{"formula": "Cu0.7Zn0.3 (brass, 298 K)", "source": "lab-measured", "transverse speed of sound [m/s]": 2110}
{"formula": "W (293 K)", "source": "lab-measured", "transverse speed of sound [m/s]": 2887}
{"formula": "Si3N4 (ceramic, hot isostatically pressed)", "source": "lab-measured", "transverse speed of sound [m/s]": 6000}
{"formula": "Zn4Si2O7(OH)2(H2O) (hemimorphite, single observed shear mode, near a-c plane; along = direction cosines, along [-0.942,0.001,0.336], 298 K)", "source": "lab-measured", "transverse speed of sound [m/s]": 3089}
{"formula": "La (P63/mmc, α)", "source": "lab-measured", "transverse speed of sound [m/s]": 1540}
{"formula": "NaCN (Fm-3m, cubic, NaCl type (NaCN I), fast transverse mode, along [110], 473 K)", "source": "lab-measured", "transverse speed of sound [m/s]": 2067}
{"formula": "TeO2 (shear mode, along [001])", "source": "lab-measured", "transverse speed of sound [m/s]": 2104}
{"formula": "Bi2Te2.7Se0.3 (polycrystal, nominal composition, Te-deficient, n-type)", "source": "lab-measured", "transverse speed of sound [m/s]": 1507.9}
{"formula": "Sn", "source": "lab-measured", "transverse speed of sound [m/s]": 1740}
{"formula": "GaAs (polarised along [001], along [110])", "source": "lab-measured", "transverse speed of sound [m/s]": 3347}
{"formula": "Ti3AlCN (312 MAX phase)", "source": "lab-measured", "transverse speed of sound [m/s]": 5514}
{"formula": "Os (P63/mmc, hcp)", "source": "lab-measured", "transverse speed of sound [m/s]": 3340}
{"formula": "Ti2SC (211 MAX phase)", "source": "lab-measured", "transverse speed of sound [m/s]": 5248}
{"formula": "In (I4/mmm, A6 (tetragonal))", "source": "lab-measured", "transverse speed of sound [m/s]": 710}
{"formula": "ZnO (P63mc, wurtzite)", "source": "lab-measured", "transverse speed of sound [m/s]": 2945}
{"formula": "SiO2 (amorphous, 293 K)", "source": "lab-measured", "transverse speed of sound [m/s]": 3764}
{"formula": "Zn4Si2O7(OH)2(H2O) (hemimorphite, single observed shear mode, near a-c plane; along = direction cosines, along [-0.995,0.027,0.092], 298 K)", "source": "lab-measured", "transverse speed of sound [m/s]": 3299}
{"formula": "Mg (polycrystal, hcp)", "source": "lab-measured", "transverse speed of sound [m/s]": 3153}
{"formula": "Ir (Fm-3m, fcc)", "source": "lab-measured", "transverse speed of sound [m/s]": 3050}
{"formula": "BiCuSeO", "source": "lab-measured", "transverse speed of sound [m/s]": 1900}
{"formula": "TiB2 (ceramic)", "source": "lab-measured", "transverse speed of sound [m/s]": 7450}
{"formula": "SiO2 (quartz, AT-cut thickness shear, constant field)", "source": "lab-measured", "transverse speed of sound [m/s]": 3320}
{"formula": "SiO2 (amorphous, from surface SV wave, 30 MHz, 293 K)", "source": "lab-measured", "transverse speed of sound [m/s]": 3752}
{"formula": "U (α)", "source": "lab-measured", "transverse speed of sound [m/s]": 1940}